composition	resistivity (measured) [μΩ cm]
Na (derived from measured liquid resistivity and measured resistance ratio, 273 K)	4.3
Mg (conductivity, high purity, 300 K)	4.4
Mg (pure)	4.5
Ni0.7035Fe0.1479Cu0.1486	30
Ni66Co34 (film, 550 Å thick)	15
Au0.0870Pd0.9130 (300 K)	16
Fe (ingot iron, commercial purity, 273 K)	9.5
Ti0.8062Mo0.1938 (β, quenched from 1000 C, 77.3 K)	111
La (Fm-3m, fcc, ideal resistivity, impurity part subtracted, 273.15 K)	65
Fe (Im-3m, α (bcc), limit for highest purity, annealed, 273 K)	8.7
Pb (ideal, residual resistivity subtracted, 273 K)	19
Mg (P63/mmc, hcp, printed as conductivity, 293 K)	4.5